Values from experiment

formula	density (measured) [g/cm³]
Zn(AsO3OH)(H2O) (P-1, koritnigite, measured specific gravity)	3.5
Mg(OH)2 (brucite, at STP)	2.4
ThGe2 (Cmcm, ZrSi2 type)	8.7
S (specific gravity of mineral)	2.1